Q: What reflectance has been measured for Pb10Ag3Sb11S28 (Pnma, at 580 nm, owyheeite, R2, higher of two polarisations)?
A: 43.7 %.

Q: What reflectance has been measured for FeAsS (P21/c, at 400 nm, arsenopyrite, R1, polarised, polished section)?
A: 49.9 %.

Q: What reflectance has been measured for Al (at 357 nm, polished surface)?
A: 84 %.

Task: give the experimental result for V7S8 (P3221, at 589 nm, eliopoulosite, Ro, natural, about 6% Ni, Fe, Co, Mo for V, in the basal plane).
Answer: reflectance 40 %

Q: What reflectance has been measured for CuFe2S3 (cubanite, cubic, visible light)?
A: 35 %.

Task: give the experimental result for NiTeSe (at 589 nm, kitkaite, in the basal plane).
Answer: reflectance 61 %

Q: What reflectance has been measured for Bi2Te3 (tellurobismuthite, mean, green light, in air)?
A: 63.6 %.

Task: give the experimental result for Fe (at 600 nm, mean of natural iron samples, polished section).
Answer: reflectance 53.5 %

Task: give the experimental result for CaWO4 (I41/a, at 470 nm, scheelite, in the basal plane).
Answer: reflectance 10.2 %

Q: What reflectance has been measured for Cu6As (P63/mmc, at 580 nm, algodonite)?
A: 64.7 %.

Q: What reflectance has been measured for Cu3AsS4 (enargite, white light (3050 K source), relative to pyrite 54.5%, mean over orientations, 298 K)?
A: 26.5 %.

Q: What reflectance has been measured for Pb5Sb4S11 (at 579 nm, boulangerite, along c)?
A: 36.5 %.

Q: What reflectance has been measured for Sb2S3 (at 546 nm, stibnite, along a)?
A: 42.2 %.

Task: give the experimental result for SiC (at 60 nm, normal incidence, extreme UV).
Answer: reflectance 40 %

Q: What reflectance has been measured for FeS2 (Pa-3, at 580 nm, pyrite)?
A: 55 %.

Task: give the experimental result for Pt (at 431 nm).
Answer: reflectance 58.3 %

Q: What reflectance has been measured for CuAl2 (I4/mcm, at 580 nm, khatyrkite, R1 of polarised pair R1-R2, natural crystal with minor Zn)?
A: 74.3 %.

Q: What reflectance has been measured for MnOOH (at 650 nm, manganite (γ), middle principal value)?
A: 15.7 %.

Q: What reflectance has been measured for PbS (at 40000 nm, galena, natural crystal)?
A: 12 %.

Q: What reflectance has been measured for Au (Fm-3m, at 540 nm, cubic close-packed)?
A: 63.4 %.

Q: What reflectance has been measured for Al (at 1240 nm)?
A: 96.97 %.

Task: give the experimental result for Pt (polycrystal, at 404 nm, fcc, polished).
Answer: reflectance 61.2 %

Q: What reflectance has been measured for As (Cmce, at 420 nm, arsenolamprite, R1, natural mineral)?
A: 42.8 %.

Task: give the experimental result for Ba (at 1600 nm, smooth surface, 298 K).
Answer: reflectance 60 %

Q: What reflectance has been measured for MnS2 (hauerite, visible light)?
A: 25 %.

Task: give the experimental result for TlCu7Se4 (at 580 nm, crookesite, R2, natural mineral, polished section).
Answer: reflectance 36.6 %

Task: give the experimental result for PbTeCl2 (at 580 nm, kolarite, R1, minimum).
Answer: reflectance 28.3 %

Task: give the experimental result for Mg (at 9000 nm, polished, near-normal incidence).
Answer: reflectance 93 %

Q: What reflectance has been measured for Co (at 650 nm)?
A: 69 %.

Q: What reflectance has been measured for ZnS (F-43m, at 600 nm, sphalerite)?
A: 16 %.

Q: What reflectance has been measured for CdF2 (at 33800 nm, reststrahlen peak maximum, 298 K)?
A: 75 %.

Task: give the experimental result for PbCO3 (Pnma, at 546 nm, cerussite, minimum with orientation, in air, least principal value).
Answer: reflectance 8.3 %